ZrO2 (monoclinic) by measurement -> static permittivity 22